Q: What hyperfine field has been measured for BaFe10Mn2O19 (powder, hexaferrite, 4f2 site, for Fe, 300 K)?
A: 50.1 T.

Q: What hyperfine field has been measured for FePO4 (P3121, α, saturation value, for Fe)?
A: 51.36 T.

Task: give the experimental result for Fe (dilute impurity in iron host, for Ti).
Answer: hyperfine field 12.2 T

Q: What hyperfine field has been measured for Eu1.85Sr0.15Cu0.99Fe0.01O4 (polycrystal, T', D site (interstitial oxygen), from relaxation lineshape, for Fe, 4.2 K)?
A: 45 T.

Q: What hyperfine field has been measured for Fe2B (powder, in disproportionated Nd-Fe-B powder, for Fe, 298 K)?
A: 23.8 T.

Q: What hyperfine field has been measured for Fe (dilute impurity in iron host, for Pb)?
A: 26.2 T.

Q: What hyperfine field has been measured for Fe3P (powder, tetragonal, subspectrum SS5, ball-milled nanocrystalline multiphase powder, for Fe)?
A: 27.2 T.

Task: give the experimental result for Fe (dilute impurity in iron host, for Hg).
Answer: hyperfine field 84 T

Task: give the experimental result for Fe82Cr2B16 (amorphous, mean of distribution, metallic glass, for Fe, 298 K).
Answer: hyperfine field 23.4 T

Task: give the experimental result for Y3Al0.4Cr0.4Fe4.2O12 (Ia-3d, powder, garnet, octahedral (a) site, for Fe, 298 K).
Answer: hyperfine field 45 T

Task: give the experimental result for Fe3P (powder, tetragonal, subspectrum SS6, ball-milled nanocrystalline multiphase powder, for Fe).
Answer: hyperfine field 23.4 T

Task: give the experimental result for Fe3(PO4)2(H2O)8 (vivianite, Fe(II) site with larger quadrupole splitting, for Fe, 5 K).
Answer: hyperfine field 13.5 T